compound, source, elastic constant C11 [GPa]
"SrTiO3 (cubic, 298 K)", experimental, 316
"ZnS (cubic, constant E, 77 K)", experimental, 107
KCN, experimental, 19
"(ZrO2)0.8448(Y2O3)0.1552 (cubic, 473 K)", experimental, 390
ZnSe (cubic), experimental, 90
"LiCl (Fm-3m, NaCl structure, adiabatic, 298 K)", experimental, 49
"Y3Al5O12 (Ia-3d, garnet)", experimental, 334
AlSb (300 K), experimental, 89
PbSe (cubic), experimental, 124
CsI (298 K), experimental, 24
"HgSe (F-43m, sphalerite)", experimental, 61
"Cu (copper, 298 K)", experimental, 169
"ZrSiO4 (I41/amd, zircon, nonmetamict, 298 K)", experimental, 424
"InSb (adiabatic, 298 K)", experimental, 67
"MgAl2O4 (Fd-3m, spinel, adiabatic, natural crystal before heat treatment, 298 K)", experimental, 292
SiC (α), experimental, 502
PbS, experimental, 124
Bi12GeO20, experimental, 126
"Ag2Al (P63/mmc, hcp, adiabatic, 298 K)", experimental, 142
"Ni (Fm-3m, fcc, 300 K)", experimental, 252
BaF2, experimental, 91
MgCd3 (P63/mmc), experimental, 59
Ir (294 K), experimental, 600
"C (Fd-3m, diamond, rounded, listed as longitudinal stiffness, 298 K)", experimental, 1000
"Ti0.862Cr0.138 (Im-3m, bcc, 300 K)", experimental, 140
"NH4Br (solid, 240 K)", experimental, 33
BeO, experimental, 461
"CdS (P63mc, B4 (α-ZnS type), 300 K)", experimental, 84
"CaCO3 (R-3c, calcite)", experimental, 138
"ZnS (F-43m, sphalerite)", experimental, 105
"C (Fd-3m, diamond)", experimental, 1070
Bi12GeO20 (constant electric field), experimental, 128